composition	diffusion prefactor D0 (measured) [cm²/s]
Pu0.3Zr0.7 (εβ, intrinsic diffusion in concentration gradient, for Pu, 973 to 1123 K)	0.4
Fe (Fm-3m, fcc, for C)	0.23
Nb (dilute hydrogen limit, above 250 K, for H)	0.00036
AlSb (F-43m, zincblende, for Sb)	1
Mg (hcp, self-diffusion, for Mg, along c)	1
Pb (for Ni, 481 to 593 K)	0.0094
Fe (α, for Ni)	9.9
Si (intrinsic (low dopant concentration), for As)	23